For Tm2Fe3Si5, the bandgap is zero. SrSi2O2N2 is an insulator with a bandgap of 5.88 eV.